Measured properties

As measured, V (mean over 0-100 C, 273 to 373 K) is found to have a heat capacity of 26 J/(mol K).
UB2 (hexagonal) was studied experimentally, and its heat capacity equals 55.37 J/(mol K).
Na2CO3 (298 K) was studied experimentally, and its heat capacity equals 112.3 J/(mol K).
As measured, Ag (293 K) is found to have a heat capacity of 25.46 J/(mol K).
W (300 K) was studied experimentally, and its heat capacity equals 24.3 J/(mol K).
Pt (Fm-3m, fcc, 298 K) was studied experimentally, and its heat capacity equals 25.9 J/(mol K).
SiC (CVD material) was studied experimentally, and its heat capacity equals 28.8 J/(mol K).